Experimental results

composition, source, melting point [°C]
"ThSe1.1 (Fm-3m, NaCl type, Se-rich limit of homogeneity range)", experimental, 1680
K (bcc), experimental, 63.5
CuAlSe2, experimental, 1202
"RbSnPS4 (monoclinic, congruent)", experimental, 560
Bi12GeO20 (body-centred cubic), experimental, 925
Li2Si (congruent), experimental, 752
ThO2, experimental, 3320
BaSe, experimental, 1830
GaTlSiS4 (orthorhombic), experimental, 815
NaI, experimental, 652
Tm2O3, experimental, 2392
CaAl2Si2O8 (anorthite), experimental, 1560
"GaAs (F-43m, zincblende)", experimental, 1240
Pd3P (congruent), experimental, 1047
"Ti0.62Zr0.38 (bcc β, congruent melting minimum)", experimental, 1540
"Te (P3121, hexagonal)", experimental, 452
"K2Th(MoO4)3 (C2/c, monoclinically distorted scheelite, incongruent (peritectic) according to another study)", experimental, 780
BaS3 (melts with decomposition), experimental, 554
"Fe2Zr (Fd-3m, MgCu2 type)", experimental, 1645
"Cr2O3 (R-3c, corundum type, approximate)", experimental, 2300
NH4HF2 (orthorhombic), experimental, 125
CsCdBr3, experimental, 425
"Mn2SiO4 (Pnma, tephroite, congruent)", experimental, 1345
Na2S(H2O)5, experimental, 96